Laboratory data

compound, source, diffusion prefactor D0 [cm²/s]
"Ti0.95Nb0.05 (for Nb, 1223 to 1523 K)", measured, 0.00012
"Si (interstitial solute, for H)", measured, 0.0094
"SiC (fast mechanism, for Be)", measured, 0.3
"Li (polycrystal, 92.5% purity, for In, 353 to 448 K)", measured, 0.39
"Th (β, 25-200 ppm O, for O, 1713 to 1973 K)", measured, 0.0013
"Ho2O3 (chemical diffusion, oxidation of substoichiometric oxide in air, for O)", measured, 0.00718
"Si (low dopant concentration, for C, 1323 to 1673 K)", measured, 0.3
"Zr0.9Al0.1 (interdiffusion, for Al, 1373 to 1573 K)", measured, 0.023
Ag0.70Zn0.30 (for Ag), measured, 0.29
"Al0.885Zn0.115 (polycrystal, for Al, 613 to 733 K)", measured, 0.035
"Cu0.71Sb0.29 (polycrystal, β, for Cu, 793 to 903 K)", measured, 0.0058
"CaSiO3 (β, preliminary data, for Ca)", measured, 0.2
"InSb (average D at low concentration, for Zn)", measured, 8.7e-10
"Fe (α and δ, Fe with 0.1% Al, for O)", measured, 0.037
"UO2 (stoichiometric, tracer diffusion, for O)", measured, 0.26
"TiAl (P4/mmm, polycrystal, L1_0, fit below 1470 K, for Ti)", measured, 0.032
"InP (for Zn, 1023 to 1173 K)", measured, 1.6e-08
"InP (F-43m, zincblende, for P)", measured, 7e+10
"Fe (bcc, interstitial, for N)", measured, 0.007
"V (for Co, 1298 to 2126 K)", measured, 1.12
Pd0.5Ag0.5 (for T), measured, 0.0047
"Fe2O3 (for Fe, 1033 to 1573 K)", measured, 40000
"WC (reactive diffusion in carbide layer, for C)", measured, 0.00156
"TiAl (P4/mmm, L1_0, for Nb)", measured, 1.5